Laboratory data

[measured] CdO (rock salt): refractive index = 2.49
[measured] FeO (at 589 nm, wustite): refractive index = 2.32
[measured] CaNi(CN)4(H2O)5 (at 578 nm, orthorhombic, greatest principal value): refractive index = 1.638
[measured] GaAs (F-43m, at 870 nm, zincblende, near band-gap wavelength): refractive index = 3.6
[measured] Gd3Sc2Ga3O12 (Ia-3d, at 1060 nm, garnet, Cr and Nd co-doped laser crystal): refractive index = 1.942
[measured] WO3 (at 589 nm, middle principal value): refractive index = 2.376
[measured] SnO2 (film, at 700 nm, undoped, hydrolysis-deposited): refractive index = 1.85
[measured] MgF2 (Irtran I, infrared window): refractive index = 1.35
[measured] GaAs (approximate, near laser emission at 850-900 nm): refractive index = 3.6
[measured] Sm(BrO3)3(H2O)9 (at 589 nm, hexagonal, in the basal plane): refractive index = 1.605
[measured] CaSi6Al2O16(H2O)5 (at 589 nm, heulandite, middle principal value): refractive index = 1.498
[measured] Ca(NH4)2(PO3OH)2(H2O) (at 589 nm, mundrabillaite, natural, middle principal value): refractive index = 1.544